Laboratory data

Researchers measured Fe78Si9B13 (amorphous, melt-spun ribbon annealed 20 min at 523 K, 0.0025 N load) and found that its Vickers hardness is 11.16 GPa. When Si3N4 (ceramic, sintered with YF3-MgO additives) is measured, the Vickers hardness is 14.8 GPa.